Laboratory data

Cu2ZnSnSe4 by measurement -> unit cell a = 5.688 Å, c = 11.338 Å